formula, source, unit cell
"Yb2Si2O7 (powder, type C (monoclinic))", measured, "a = 6.79 Å, c = 4.68 Å"
La2Se3O9 (powder), measured, "a = 14.47 Å, b = 6.98 Å, c = 8.21 Å"
"NaLi1.5Al7.5(BO3)3Si6O18(OH)4 (R3m, elbaite)", measured, "a = 15.84 Å, c = 7.1 Å"
"Na0.68Ni(Fe(CN)6)0.72 (Fm-3m, cubic, contains 23 wt% water)", measured, a = 10.23 Å
"Tm9.33(SiO4)6O2 (P63/m, powder, apatite)", measured, "a = 9.3 Å, c = 6.67 Å"
"GdPt2Ge2 (I4/mmm, CeAl2Ga2 type)", measured, "a = 4.36 Å, c = 9.77 Å"
"PbSeO3 (molybdomenite, monoclinic)", measured, a = 6.86 Å
Zr(SO4)2(H2O) (γ), measured, "a = 7.89 Å, b = 5.21 Å, c = 8.96 Å"
"In3Pb (A6, approximate composition)", measured, "a = 4.85 Å, c = 4.5 Å"
"K0.5Bi0.5TiO3 (ceramic, tetragonal, 298 K)", measured, c = 4 Å
"Mn (β, cubic)", measured, a = 6.29 Å
"Na0.15WO2.85F0.15 (tetragonal bronze, approximate composition)", measured, "a = 3.78 Å, c = 3.86 Å"
"UInPt (P-62m, Fe2P type)", measured, a = 7.41 Å
"Sr4La6Si6O24(OH)2 (apatite, hydrothermally synthesized)", measured, "a = 9.71 Å, c = 7.23 Å"
"CrSb (P63/mmc, NiAs type)", measured, "a = 4.13 Å, c = 5.45 Å"
Hg2SnS2I2 (orthorhombic), measured, "a = 9.28 Å, b = 9.56 Å, c = 13.46 Å"